Values from experiment

Task: give the experimental result for Ag (fcc).
Answer: work function 4.7 eV

Task: give the experimental result for K (average over surfaces).
Answer: work function 2.2 eV

Q: What work function has been measured for Fe (recommended value for pure surface)?
A: 4.3 eV.

Task: give the experimental result for W ((116) face).
Answer: work function 4.3 eV

Task: give the experimental result for Au (Fm-3m, (110) face, fcc).
Answer: work function 5.4 eV

Task: give the experimental result for Pd.
Answer: work function 4.9 eV

Task: give the experimental result for Hf.
Answer: work function 3.6 eV

Q: What work function has been measured for La?
A: 3.2 eV.

Q: What work function has been measured for Al (one particular crystal face)?
A: 4.4 eV.

Q: What work function has been measured for Zr (P63/mmc, hcp)?
A: 4 eV.

Task: give the experimental result for Cr.
Answer: work function 4.4 eV

Q: What work function has been measured for TiN (cubic)?
A: 4.6 eV.

Task: give the experimental result for Fe.
Answer: work function 4.7 eV

Task: give the experimental result for Cr (Richardson plot value).
Answer: work function 4.6 eV

Task: give the experimental result for NiSi2.
Answer: work function 5 eV

Q: What work function has been measured for ThB6 (Richardson plot)?
A: 2.9 eV.

Task: give the experimental result for W.
Answer: work function 4.6 eV

Task: give the experimental result for Pt ((111) face).
Answer: work function 5.9 eV

Q: What work function has been measured for Rh?
A: 4.9 eV.

Q: What work function has been measured for Cr (polycrystal)?
A: 4.6 eV.

Q: What work function has been measured for Hg (solid, bulk, stated for liquid or solid)?
A: 4.5 eV.

Q: What work function has been measured for Zn (mean of literature values)?
A: 4.3 eV.

Task: give the experimental result for W (approximate, typical emitter value).
Answer: work function 4.5 eV